Experimental results

formula, source, formation enthalpy [kcal/mol]
HgSO4 (298 K), measured, -165
"Mn(OH)2 (precipitated, 298 K)", measured, -166.8
"Mg3Si2O5(OH)4 (serpentine, 298 K)", measured, -1044
SrN6, measured, 1.7
VO2 (298 K), measured, -172
Na2S2O6(H2O)2 (298 K), measured, -542.5
Mn(N3)2 (298 K), measured, 92.2
"KI (NaCl type, 298 K)", measured, -78.37
"Na2SiO3 (amorphous, glass, 291 K)", measured, -374
K2S4O6, measured, -397.21
WCl6 (298 K), measured, -142
Ca(OH)2 (298 K), measured, -229
HgCl2 (298 K), measured, -53.6
CaSO4 (291 K), measured, -340.4
LiNO2 (298 K), measured, -89
"PuOCl (P4/nmm, PbFCl type)", measured, -223.6